Experimental results

composition	magnetic anisotropy constant (measured) [MJ/m³]
BaCo2Fe16O27 (W-type hexaferrite, uniaxial constant K1' of hexagonal crystal, 298 K)	-0.186
La0.6Lu2.1Sm0.3Ga0.9Fe4.1O12 (Ia-3d, film, garnet, uniaxial growth-induced Ku, (111) epitaxial film, along [111])	0.0026645
Er (uniaxial Ku1, 4.2 K)	12
La0.70Sr0.30MnO3 (298 K)	-0.002
Fe0.1Ni0.9 (fcc, K1; nominal composition, 423 K)	-0.00032
Fe3O4 (magnetite, K1 without magnetoelastic part)	-0.0112
Co0.4Ni0.6 (K1, 293 K)	-0.0108
CuFe2O4 (78 K)	-0.0206